Measured properties

Ag (cubic, 298 K) was studied experimentally, and its elastic constant C44 equals 45.4 GPa. As measured, Ni (298 K) is found to have an elastic constant C44 of 118 GPa. As measured, Ni (Fm-3m, fcc, 300 K) is found to have an elastic constant C44 of 123.5 GPa. RbI (Fm-3m, rock-salt) was studied experimentally, and its elastic constant C44 equals 2.8 GPa. As measured, Bi12GeO20 (I23, 300 K) is found to have an elastic constant C44 of 25.5 GPa. As measured, Fe0.940Si0.060 (adiabatic, 298 K) is found to have an elastic constant C44 of 121.5 GPa. CsBr (180 K) was studied experimentally, and its elastic constant C44 equals 8.62 GPa. BaO (Fm-3m, NaCl structure) was studied experimentally, and its elastic constant C44 equals 34 GPa. SrTiO3 (293 K) was studied experimentally, and its elastic constant C44 equals 123.6 GPa. As measured, CdS is found to have an elastic constant C44 of 14.3 GPa. As measured, ZrC0.91 (adiabatic, 298 K) is found to have an elastic constant C44 of 159 GPa. As measured, KTaO3 is found to have an elastic constant C44 of 107.1 GPa.